Zn0.5Mg0.5Ga2O4
Gap: 4.75 eV

Zn₂SiO₄
Gap: 5.4 eV